According to lab measurements, Rb2TeCl6 (Fm-3m, powder, K2PtCl6 type, 298 K) has a unit cell of a = 10.26 Å.